Task: give the experimental result for Nd0.5Ca0.5MnO3.
Answer: Néel temperature 160 K

Task: give the experimental result for Eu (bcc, to screw spin structure).
Answer: Néel temperature 91 K

Q: What Néel temperature has been measured for SrCrO2H (G-type)?
A: 380 K.

Task: give the experimental result for CoRh2O4 (Fd-3m, spinel).
Answer: Néel temperature 30 K

Q: What Néel temperature has been measured for PbMn0.5Nb0.5O3 (perovskite)?
A: 11 K.

Task: give the experimental result for HoMnO3 (hexagonal, approximate).
Answer: Néel temperature 76 K

Task: give the experimental result for Sr2IrO4 (field-altered crystal, grown in weak magnetic field; suppressed from normal value).
Answer: Néel temperature 150 K

Task: give the experimental result for DyCoSn (Pnma, TiNiSi type).
Answer: Néel temperature 10 K

Q: What Néel temperature has been measured for CoO (bulk)?
A: 290 K.

Q: What Néel temperature has been measured for Fe2Hf0.86Ta0.14 (hexagonal Laves phase, 120 degree frustrated antiferromagnetic state; ferromagnetic below 255 K)?
A: 325 K.

Q: What Néel temperature has been measured for FeUO4 (Pbcn, second transition to ferromagnetic state near 42 K)?
A: 54 K.

Task: give the experimental result for TbFe2Ge2 (I4/mmm, ThCr2Si2 type).
Answer: Néel temperature 7.5 K

Task: give the experimental result for Yb2O3 (Ia-3).
Answer: Néel temperature 2.3 K

Q: What Néel temperature has been measured for Ho5Co6Sn18 (I41/acd, polycrystal, Tb5Rh6Sn18 type, ferromagnetic transition at higher temperature)?
A: 7.6 K.

Task: give the experimental result for NiF2.
Answer: Néel temperature 73.2 K

Task: give the experimental result for HoRhSi (Pnma, TiNiSi type).
Answer: Néel temperature 11 K

Q: What Néel temperature has been measured for NH4MnF4(H2O)2 (C2/c, canted antiferromagnet, weak ferromagnetism)?
A: 1.75 K.

Task: give the experimental result for TbMnO3 (orthorhombic perovskite, onset of incommensurate collinear sinusoidal order).
Answer: Néel temperature 42 K

Task: give the experimental result for PrCrO3 (perovskite).
Answer: Néel temperature 239 K

Q: What Néel temperature has been measured for MnAu2 (I4/mmm, body-centred tetragonal, helimagnetic order)?
A: 366 K.

Q: What Néel temperature has been measured for Tb (P63/mmc, hcp)?
A: 229 K.

Task: give the experimental result for Dy (basal plane helix).
Answer: Néel temperature 179 K

Q: What Néel temperature has been measured for Mn2Pd3 (upper of two transitions)?
A: 643 K.

Q: What Néel temperature has been measured for YbAs (Fm-3m, NaCl type)?
A: 0.49 K.

Q: What Néel temperature has been measured for Pr0.925Gd0.075Ba2Cu3O6.1 (ordering of Pr moments, oxygen-reduced sample, approximate)?
A: 7.5 K.

Task: give the experimental result for Cs2FeBr5(H2O) (Pnma).
Answer: Néel temperature 14.2 K

Q: What Néel temperature has been measured for Cu2OCl2 (powder, melanothallite)?
A: 70 K.

Q: What Néel temperature has been measured for ZnCr2Se4 (spinel)?
A: 20 K.

Q: What Néel temperature has been measured for CsNiF3?
A: 2.664 K.

Q: What Néel temperature has been measured for Ho2O2SO4 (phase boundary extrapolated to zero field)?
A: 3.43 K.

Task: give the experimental result for Ca3Ru2O7 (Ruddlesden-Popper bilayer, orthorhombic).
Answer: Néel temperature 56 K

Task: give the experimental result for Fe2O3 (R-3c, hematite, magnetic ordering temperature, well-crystallized, chemically pure).
Answer: Néel temperature 955 K